{"formula": "NdCr2Al20 (Fd-3m, CeCr2Al20 type)", "source": "experimental", "unit cell": "a = 14.51 Å"}
{"formula": "Rh2O3 (II, orthorhombic Pbna, 298 K)", "source": "experimental", "unit cell": "b = 5.381 Å"}
{"formula": "CsBr (Pm-3m, CsCl type, 298 K)", "source": "experimental", "unit cell": "a = 4.286 Å"}
{"formula": "Zn0.92Fe2.08O4 (Fd-3m, powder, spinel, shock-synthesized, defective, composition inferred from lattice constant, 298 K)", "source": "experimental", "unit cell": "a = 8.437 Å"}
{"formula": "Ca2NaHSi3O9 (pectolite, triclinic, natural mineral)", "source": "experimental", "unit cell": "a = 7.988 Å, b = 7.04 Å, c = 7.025 Å"}
{"formula": "RbAg4I5 (cubic)", "source": "experimental", "unit cell": "a = 11.24 Å"}
{"formula": "ErCuAl (P-62m, ZrNiAl type)", "source": "experimental", "unit cell": "a = 6.974 Å, c = 4.002 Å"}
{"formula": "VC (Fm-3m, NaCl type)", "source": "experimental", "unit cell": "a = 4.16 Å"}
{"formula": "BaSO4 (baryte)", "source": "experimental", "unit cell": "c = 7.153 Å"}
{"formula": "TiTe2 (P-3m1, CdI2 type)", "source": "experimental", "unit cell": "a = 3.763 Å"}
{"formula": "TiS2 (P-3m1, C6)", "source": "experimental", "unit cell": "a = 3.402 Å, c = 5.716 Å"}
{"formula": "NaPrSe2 (R-3m, NaFeO2 type)", "source": "experimental", "unit cell": "a = 4.268 Å, c = 20.78 Å"}
{"formula": "Ca(Tb0.5Ta0.5)O3 (perovskite, monoclinic)", "source": "experimental", "unit cell": "a = 4.03 Å, b = 4.03 Å, c = 4.03 Å"}
{"formula": "EuI2 (monoclinic EuI2 type)", "source": "experimental", "unit cell": "a = 7.64 Å, c = 7.88 Å"}
{"formula": "WCl5", "source": "experimental", "unit cell": "a = 17.438 Å, b = 17.706 Å, c = 6.063 Å"}
{"formula": "Yb (P63/mmc, α, hcp, below -3 C)", "source": "experimental", "unit cell": "a = 3.88 Å, c = 6.386 Å"}
{"formula": "HoBa2Cu3O6 (tetragonal, oxygen-deficient)", "source": "experimental", "unit cell": "a = 3.86 Å, c = 11.791 Å"}
{"formula": "AmTaTiO6 (CaTa2O6 type, orthorhombic)", "source": "experimental", "unit cell": "a = 5.33 Å, b = 10.95 Å, c = 7.49 Å"}
{"formula": "K3CrF6 (powder, tetragonal)", "source": "experimental", "unit cell": "a = 8.56 Å, c = 8.62 Å"}
{"formula": "PtCu (rhombohedral mineral)", "source": "experimental", "unit cell": "a = 10.713 Å, c = 13.192 Å"}
{"formula": "RbCl (Fm-3m, rock salt, 293 K)", "source": "experimental", "unit cell": "a = 6.548 Å"}
{"formula": "Cu2AlMn (cubic)", "source": "experimental", "unit cell": "a = 5.912 Å"}
{"formula": "PbO2 (P42/mnm, β (rutile type))", "source": "experimental", "unit cell": "c = 3.378 Å"}
{"formula": "Ti3P (P42/n, powder, ε1 type)", "source": "experimental", "unit cell": "a = 9.956 Å, c = 4.988 Å"}